Values from experiment

[experimental] GaP (F-43m, sphalerite): refractive index = 3.37
[experimental] MnCO3 (at 589 nm, rhodochrosite, greatest principal value): refractive index = 1.82
[experimental] CaMoO4 (I41/a, greatest principal value): refractive index = 1.978
[experimental] Ca3Al2(SiO4)3 (at 589 nm, grossular): refractive index = 1.734
[experimental] AgI (P63mc, wurtzite): refractive index = 2.22
[experimental] NH4ClO4 (at 589 nm, solid, orthorhombic): refractive index = 1.49
[experimental] AgGaS2 (at 600 nm, along c): refractive index = 2.525
[experimental] (NH4)6Th(SO4)5(H2O)3 (middle principal value): refractive index = 1.508
[experimental] Ca4Si2O7F2 (at 589 nm, cuspidine, greatest principal value): refractive index = 1.606
[experimental] Sb2S3 (at 589 nm, orthorhombic, greatest principal value): refractive index = 5.17
[experimental] K2Mg(SO4)2(H2O)6 (at 486 nm, greatest principal value): refractive index = 1.4827
[experimental] SiO2 (amorphous, at 3245 nm, 1101 K): refractive index = 1.4224